Values from experiment

## Pt0.8481Ir0.1519
Lab-measured results
melting point: 1790 °C

## K2Si4O9 (high-temperature form, after inversion at 592 C)
Lab-measured results
melting point: 765 °C

## TiSi2 (rhombic)
Lab-measured results
melting point: 1460 °C

## NdB6
Lab-measured results
melting point: 2540 °C

## K2Ca3Si6O16 (incongruent)
Lab-measured results
melting point: 1115 °C

## SnCl2
Lab-measured results
melting point: 247 °C

## RbAl(SO4)2(H2O)12
Lab-measured results
melting point: 99 °C

## Sm(NO3)3(H2O)6
Lab-measured results
melting point: 79 °C

## RbTeCl5 (incongruent)
Lab-measured results
melting point: 518 °C

## In2O3 (Ia-3, cubic bixbyite)
Lab-measured results
melting point: 1950 °C

## Al2O3 (hexagonal)
Lab-measured results
melting point: 2045 °C

## SiO2 (quartz, metastable melting of quartz)
Lab-measured results
melting point: 1423 °C

## Ga (rounded to nearest 10 C)
Lab-measured results
melting point: 30 °C

## NaCd2
Lab-measured results
melting point: 384 °C

## Nd2O3
Lab-measured results
melting point: 2310 °C

## Gd2O3 (Ia-3)
Lab-measured results
melting point: 2330 °C

## Ga (β)
Lab-measured results
melting point: -16.3 °C

## Po
Lab-measured results
melting point: 245 °C

## GaI3 (Cmcm)
Lab-measured results
melting point: 213 °C

## Cl2 (solid)
Lab-measured results
melting point: -104 °C

## GaSb
Lab-measured results
melting point: 712.1 °C

## LaPbBiS4 (congruent)
Lab-measured results
melting point: 752 °C

## Cs2HgCl4
Lab-measured results
melting point: 450 °C

## AsS
Lab-measured results
melting point: 310 °C

## MoF5 (monoclinic)
Lab-measured results
melting point: 45.67 °C

## In (rounded to nearest 10 C)
Lab-measured results
melting point: 160 °C

## Li2SO4
Lab-measured results
melting point: 843 °C

## NaCl (rock salt)
Lab-measured results
melting point: 801 °C

## KNO3
Lab-measured results
melting point: 337 °C

## ZrC (face-centered cubic)
Lab-measured results
melting point: 3500 °C

## CO (solid)
Lab-measured results
melting point: -205.09 °C

## V (Im-3m, bcc)
Lab-measured results
melting point: 1919 °C